formula & method & melting point [K] \\
\hline
Sb2Te3 (R-3m, trigonal) & experiment & 893 \\
KOH (cubic) & experiment & 679 \\